Values from experiment

## Au4V (I4/m, Ni4Mo type)
Measured results
unit cell: a = 6.4 Å, c = 3.98 Å

## Re6Zr (I-43m, A12)
Measured results
unit cell: a = 9.698 Å

## AgGd (Pm-3m, CsCl type, 298 K)
Measured results
unit cell: a = 3.649 Å

## Re (hexagonal)
Measured results
unit cell: a = 2.757 Å, c = 4.463 Å

## NiMnF5(H2O)7 (powder, monoclinic, 298 K)
Measured results
unit cell: a = 11.089 Å, b = 14.063 Å, c = 6.375 Å

## K2B4O7 (triclinic)
Measured results
unit cell: c = 10.38 Å

## Pt2Sn3 (P63/mmc, D5_b (Pt2Sn3 type))
Measured results
unit cell: a = 4.34 Å, c = 12.96 Å

## Pd2Al3 (P-3m1, D5_13)
Measured results
unit cell: a = 4.219 Å, c = 5.161 Å

## NaAl(PO4)F (lacroixite, monoclinic)
Measured results
unit cell: c = 6.87 Å

## MnF3 (monoclinic)
Measured results
unit cell: a = 13.448 Å, b = 5.037 Å

## Y (Im-3m, β, bcc)
Measured results
unit cell: a = 4.11 Å

## PbTe (300 K)
Measured results
unit cell: a = 6.454 Å

## CoCr2O4 (spinel)
Measured results
unit cell: a = 8.335 Å

## Co2VAl (L21/B2, 298 K)
Measured results
unit cell: a = 5.77 Å

## CuTe (vulcanite)
Measured results
unit cell: a = 4.09 Å, b = 6.95 Å, c = 3.15 Å

## Al6Si2O13 (mullite)
Measured results
unit cell: a = 7.54 Å, b = 7.69 Å, c = 2.89 Å

## Na6Cs2Ge(OH)6Al6Ge6O24 (P63, cancrinite type)
Measured results
unit cell: a = 12.968 Å, c = 5.132 Å

## NbN (ε, hexagonal)
Measured results
unit cell: a = 2.952 Å

## Y2Cu2O5 (orthorhombic, slightly oxygen-deficient)
Measured results
unit cell: a = 10.799 Å, b = 3.496 Å, c = 12.456 Å

## CeNi2B2C (I4/mmm, 298 K)
Measured results
unit cell: a = 3.638 Å

## Pb
Measured results
unit cell: a = 4.94 Å

## DyCuAl (P-62m, ZrNiAl type)
Measured results
unit cell: a = 7.023 Å, c = 4.03 Å

## SrTiO3 (I4/mcm, tetragonal, below 105 K)
Measured results
unit cell: a = 5.51 Å, c = 7.798 Å

## CaNi(AsO4)(OH) (nickelaustinite, natural, contains some Cu, Zn, Fe, Mg, Co)
Measured results
unit cell: a = 7.455 Å, b = 8.955 Å, c = 5.916 Å